Experimental results

PaO2 (cubic) by measurement -> unit cell a = 5.51 Å
Os2Zr (P63/mmc, MgZn2 type (C14)) by measurement -> unit cell a = 5.18 Å